Laboratory data

compound & method & density [g/cm³] \\
\hline
Ca3(SiO3OH)2(H2O)2 (Cc, afwillite, X-ray density) & experiment & 2.6 \\
La2Be2O5 & experiment & 6.1 \\
LuAlO3 (perovskite, Ce-doped scintillator) & experiment & 8.3 \\
ThTi2O6 (C2/m, β, brannerite, from lattice constants) & experiment & 6.1 \\
Al2Cu (θ) & experiment & 4.4 \\
Al2SiO5 (sillimanite) & experiment & 3.2 \\
NaOCl(H2O)5 (orthorhombic) & experiment & 1.6 \\
Na3AlF6 (cryolite) & experiment & 3 \\
(Al2O3)11(H2O)1.6 (powder, tohdite (KI-Al2O3)) & experiment & 3.7 \\
Na2Al2Si3O10(H2O)2 (Fdd2, natrolite) & experiment & 2.2 \\
KClO3 (293 to 298 K) & experiment & 2.3 \\
Na0.5K0.5NbO3 (ceramic, hot pressed, 98.9% dense) & experiment & 4.5 \\
Se (metallic, 293 K) & experiment & 4.8 \\
Cu2CoGeS4 (tetragonal, from X-ray lattice parameters) & experiment & 4.3 \\
Cu0.53Ni0.47 (293 K) & experiment & 8.8 \\
SiC (α (2H), whiskers) & experiment & 3.2 \\